Measured properties

formula & method & density [g/cm³] \\
\hline
BaAl2Si3O10(H2O)4 (edingtonite) & experiment & 2.7 \\
FeS2 (marcasite, given as specific gravity) & experiment & 4.9 \\
Lu2O3 & experiment & 9.43 \\
Ba4.13Na1.74Nb10O30 & experiment & 5.413 \\
CaZrAl9O15(BO3) (painite) & experiment & 4 \\
Ca(Fe0.5Sb0.5)O3 (perovskite-type) & experiment & 5.007 \\
Na4ClSi9Al3O24 (I4/m, marialite) & experiment & 2.55 \\
AlB12 (α, tetragonal) & experiment & 2.58 \\
Tl2SnTe3 (orthorhombic, calculated from lattice parameters) & experiment & 7.6 \\
SiC (β) & experiment & 3.21 \\
SiO2 (silica-ZSM-22, microporous framework) & experiment & 1.969 \\
CaAl2Si2O7(OH)2(H2O) (Cmcm, lawsonite) & experiment & 3.088 \\